Experimental results

[measured] Tl0.30WO3 (hexagonal): unit cell = a = 7.344 Å, c = 7.482 Å
[measured] Mg14Si5O24 (anhydrous B): unit cell = a = 5.87 Å, b = 14.18 Å, c = 10.05 Å
[measured] Ag2Te (hessite): unit cell = a = 8.13 Å, b = 4.48 Å, c = 8.09 Å
[measured] Ce2(SO4)3(H2O)9 (hexagonal): unit cell = a = 10.997 Å, c = 8.018 Å
[measured] H2 (P63/mmc, hcp, above 1.30 K): unit cell = a = 3.761 Å, c = 6.105 Å
[measured] TiN (δ): unit cell = a = 4.24 Å
[measured] Ga2Te5 (tetragonal): unit cell = a = 7.913 Å, c = 6.848 Å
[measured] K7Np6F31 (R-3): unit cell = a = 14.99 Å, c = 10.31 Å